Experiment gives Zn (rolled, 293 K) a transverse speed of sound of 2421 m/s. Experiments find that Al (from measured elastic properties) has a transverse speed of sound of 3080 m/s. Experiment gives Ba0.4Na0.2NbO3 (mm2, piezoelectrically stiffened, thickness-shear mode, along b) a transverse speed of sound of 3660 m/s. Experiments find that SiO2 (amorphous, film, electron-beam evaporated in high vacuum, contains about 1 to 5% OH) has a transverse speed of sound of 2530 m/s. Experiments find that TiB2 (ceramic) has a transverse speed of sound of 7431 m/s. Experiments find that CdS (X-cut, along a) has a transverse speed of sound of 1760 m/s. Experiment gives BeO (porosity 0.006) a transverse speed of sound of 7280 m/s. Experiments find that ZrFe2 (Fd-3m, polycrystal, C15 Laves, 0.9% porosity) has a transverse speed of sound of 3142 m/s. Experiment gives PbS (cubic, 298 K) a transverse speed of sound of 1840 m/s. Experiment gives TeO2 (P41212, paratellurite, slow shear wave, approximate value, along [110]) a transverse speed of sound of 600 m/s. Experiment gives LiTaO3 (shear horizontal, 36° YX cut, along a) a transverse speed of sound of 4200 m/s. Experiment gives Mg (polycrystal) a transverse speed of sound of 3165 m/s.